## ZnBr2
Experimental results
cohesive energy: 2.4 eV per atom

## VH2
Experimental results
cohesive energy: 3.4 eV per atom

## I (atomisation enthalpy at 298 K, from standard state, 298 K)
Experimental results
cohesive energy: 1.1 eV per atom

## SiC (F-43m, 3C)
Experimental results
cohesive energy: 6.3 eV per atom

## Cl (solid, 0 K)
Experimental results
cohesive energy: 1.4 eV per atom

## Ge (Fd-3m, diamond, 0 K)
Experimental results
cohesive energy: 3.9 eV per atom

## LiBr (Fm-3m, rock salt)
Experimental results
cohesive energy: 3.1 eV per atom

## ZnSe
Experimental results
cohesive energy: 2.6 eV per atom

## Au
Experimental results
cohesive energy: 3.6 eV per atom

## Mn (I-43m, α, 0 K)
Experimental results
cohesive energy: 3 eV per atom

## Nb (0 K)
Experimental results
cohesive energy: 7.5 eV per atom

## Ir2S3
Experimental results
cohesive energy: 5.1 eV per atom